Laboratory data

Ba0.7Sr0.3TiO3 (film, tetragonal, heteroepitaxial on (100) MgO, strained, 298 K) was studied experimentally, and its unit cell equals a = 3.96 Å, c = 4 Å.

La1.9Sr1.1Cu2O6 (powder, tetragonal cell) was studied experimentally, and its unit cell equals a = 3.85 Å, c = 20.05 Å.

As measured, GdCo4B (P6/mmm, CeCo4B type, 298 K) is found to have a unit cell of c = 6.9 Å.

As measured, Ti0.01Mg0.73Fe0.33Al1.93O4 (Fd-3m, spinel) is found to have a unit cell of a = 8.12 Å.

CaZrO3 (perovskite, pseudocubic cell) was studied experimentally, and its unit cell equals a = 4.02 Å.

As measured, GeSe (orthorhombic) is found to have a unit cell of a = 3.83 Å, b = 4.4 Å, c = 10.78 Å.

HfScW2PO12 (orthorhombic, Pnca setting, 298 K) was studied experimentally, and its unit cell equals a = 9.4 Å, b = 12.87 Å, c = 9.28 Å.

CdTlTe2 (tetragonal (β)) was studied experimentally, and its unit cell equals a = 12.67 Å, c = 7.53 Å.